Laboratory data

## Al (273 K)
Experimental results
resistivity: 2.41 μΩ cm

## Mo (Im-3m, bcc, ideal resistivity, impurity part subtracted, 273.15 K)
Experimental results
resistivity: 5.03 μΩ cm

## Mg (electrical conductivity)
Experimental results
resistivity: 4.5 μΩ cm

## Pt0.779Rh0.221 (nominal 13 wt% Rh, 273 K)
Experimental results
resistivity: 19 μΩ cm

## Cu0.879Au0.121 (70 wt% Cu, 400 K)
Experimental results
resistivity: 7.99 μΩ cm

## Li (electrical conductivity, 273 K)
Experimental results
resistivity: 8.47 μΩ cm

## CrTe (P63/mmc, B8_1 (NiAs type), 298 K)
Experimental results
resistivity: 500 μΩ cm

## W
Experimental results
resistivity: 5.56 μΩ cm

## Zn (298 K)
Experimental results
resistivity: 6.04 μΩ cm

## Ag (film, electrodeposited, no additive)
Experimental results
resistivity: 1.59 μΩ cm

## Os (wrought metal)
Experimental results
resistivity: 8.12 μΩ cm

## Al (ideally pure, 150 K)
Experimental results
resistivity: 1.06 μΩ cm

## Cu (annealed, adopted IACS standard value, 293 K)
Experimental results
resistivity: 1.7241 μΩ cm

## HfC (Fm-3m, NaCl type, sample may be porous (about 80% dense), 160 K)
Experimental results
resistivity: 45 μΩ cm

## VSi2 (bulk cast sputtering target)
Experimental results
resistivity: 66.5 μΩ cm

## Ta (film, lowest reported thin-film value, 295 K)
Experimental results
resistivity: 12.4 μΩ cm

## TaB2 (1300 K)
Experimental results
resistivity: 75.3 μΩ cm

## Ho (polycrystal, 273.2 K)
Experimental results
resistivity: 90 μΩ cm

## Cu (bulk)
Experimental results
resistivity: 1.54 μΩ cm

## VAl6
Experimental results
resistivity: 40.3 μΩ cm

## WSi2 (film, annealed at 1000 C)
Experimental results
resistivity: 70 μΩ cm

## Ho (at standard temperature, along c)
Experimental results
resistivity: 59.9 μΩ cm

## Hg (solid, ideal, residual resistivity subtracted, 200 K)
Experimental results
resistivity: 18.4 μΩ cm

## As (273 K)
Experimental results
resistivity: 35.7 μΩ cm

## Pu (δ, 625 K)
Experimental results
resistivity: 100.4 μΩ cm

## Ca (373 K)
Experimental results
resistivity: 5 μΩ cm

## Mo2C (β, hexagonal)
Experimental results
resistivity: 97.5 μΩ cm

## Mo5Si3 (298 K)
Experimental results
resistivity: 45.9 μΩ cm

## AuAl
Experimental results
resistivity: 12.4 μΩ cm

## Mg (293 K)
Experimental results
resistivity: 4.7 μΩ cm

## Cu0.256Au0.744 (10 wt% Cu, 400 K)
Experimental results
resistivity: 11.72 μΩ cm

## NbN (Fm-3m, NaCl type)
Experimental results
resistivity: 54 μΩ cm